Experimental results

## SnBr4
Lab-measured results
heat of fusion: 13.18 kJ/mol

## H3PO2
Lab-measured results
heat of fusion: 9.666 kJ/mol

## ZnSeO3
Lab-measured results
heat of fusion: 46.4 kJ/mol

## CaF2
Lab-measured results
heat of fusion: 29.64 kJ/mol

## SO3
Lab-measured results
heat of fusion: 8.6 kJ/mol

## N2 (solid)
Lab-measured results
heat of fusion: 0.7196 kJ/mol

## Tl2GeS3
Lab-measured results
heat of fusion: 25.5 kJ/mol

## Zr
Lab-measured results
heat of fusion: 19.98 kJ/mol

## In (I4/mmm, A6 (tetragonal))
Lab-measured results
heat of fusion: 3.27 kJ/mol

## BaO
Lab-measured results
heat of fusion: 46 kJ/mol

## Ga
Lab-measured results
heat of fusion: 5.576 kJ/mol

## WCl5
Lab-measured results
heat of fusion: 20.573 kJ/mol

## Ba(OH)2
Lab-measured results
heat of fusion: 14.2 kJ/mol

## SO2
Lab-measured results
heat of fusion: 7.4 kJ/mol

## Al
Lab-measured results
heat of fusion: 10.45 kJ/mol

## V2O5
Lab-measured results
heat of fusion: 64.85 kJ/mol